Values from experiment

Researchers measured BN (ceramic, hot pressed, microwave frequency, 1073 K) and found that its static permittivity is 4.28.
When Mg2SiO4 (ceramic, forsterite, at 1 MHz, technical ceramic, 298 K) is measured, the static permittivity is 6.2.
Researchers measured KCl (at 0.01 MHz, 298 K) and found that its static permittivity is 5.03.
Researchers measured Bi1.5ZnTa1.5O7 (Fd-3m, ceramic, cubic pyrochlore, microwave, at 5.2 GHz) and found that its static permittivity is 64.
When Sr2TmSbO6 (tetragonal, at 1 MHz) is measured, the static permittivity is 11.4.
When PbTiO3 (ceramic, approximate value, 298 K) is measured, the static permittivity is 100.
When Al2O3 (sapphire, at 9.7 GHz, in the basal plane) is measured, the static permittivity is 9.389.
Researchers measured Ba0.5Sr0.5TiO3 (ceramic, at 100 MHz, 298 K) and found that its static permittivity is 1994.
When Ba2NaNb5O15 (along b) is measured, the static permittivity is 227.
When BaSr4Nb4O15 (ceramic, microwave frequency) is measured, the static permittivity is 45.
Researchers measured TiO2 (I41/amd, anatase, along c) and found that its static permittivity is 22.7.
Researchers measured Gd2O3 (Ia-3, bixbyite) and found that its static permittivity is 11.